Laboratory data

[lab-measured] BaMg2Fe16O27 (W-type hexaferrite): Curie temperature = 713 K